Experimental results

Experiments find that FeRhO3 (R-3, ilmenite) has a unit cell of a = 5.079 Å, c = 13.817 Å.
Experiment gives BaNaP3O9(H2O)4 a unit cell of a = 21.33 Å, b = 7.01 Å, c = 18.26 Å.
Experiments find that NiCl2 (R-3m, CdCl2 type, 298 K) has a unit cell of a = 3.481 Å, c = 17.3 Å.
Experiments find that CuMg0.5Mn1.5O4 (Fd-3m, spinel) has a unit cell of a = 8.31 Å.
Experiments find that UB2 (P6/mmm, AlB2 type) has a unit cell of a = 3.136 Å, c = 3.988 Å.
Experiments find that GdCl3 (P63/m, Y(OH)3 type, 298 K) has a unit cell of a = 7.363 Å, c = 4.105 Å.
Experiment gives Bi0.9Dy0.1FeO3 (R3c, powder, rhombohedral R3c) a unit cell of a = 5.564 Å, c = 13.817 Å.
Experiment gives LiVSe2 a unit cell of a = 3.584 Å, c = 6.356 Å.
Experiment gives FePd (P4/mmm, film, L1_0, 40 nm film on MgO, deposited at 500 C, order parameter 0.77) a unit cell of a = 3.855 Å, c = 3.696 Å.
Experiments find that TiS0.3Se1.7 (P-3m1, CdI2 type) has a unit cell of a = 3.508 Å, c = 5.967 Å.
Experiments find that FeS (P63/mmc, NiAs type) has a unit cell of a = 3.445 Å, c = 5.763 Å.
Experiment gives (NH4)2CeF6 (α) a unit cell of a = 7.026 Å, b = 12.098 Å, c = 7.439 Å.
Experiment gives NaCa2Al5Si5O20(H2O)6 (thomsonite) a unit cell of a = 13.09 Å, b = 13.05 Å, c = 13.23 Å.
Experiment gives YbF3 (orthorhombic YF3 type) a unit cell of a = 6.216 Å, b = 6.786 Å, c = 4.434 Å.
Experiments find that CaZnSiO4(H2O) (clinohedrite) has a unit cell of a = 5.131 Å, b = 15.928 Å, c = 5.422 Å.
Experiment gives UPb3 (AuCu3 type) a unit cell of a = 4.791 Å.